Reported measurements

[lab-measured] Si (thick diode, with Cu): Schottky barrier for holes = 0.5 eV
[lab-measured] GaAs (interface Fermi level relative to valence band maximum, with Au): Schottky barrier for holes = 0.52 eV
[lab-measured] InP ((100) face, p-type, in hydrogen atmosphere, with Rh): Schottky barrier for holes = 0.82 eV
[lab-measured] Si ((111) face, p-Si with SiOx surface layer, with Hg): Schottky barrier for holes = 0.56 eV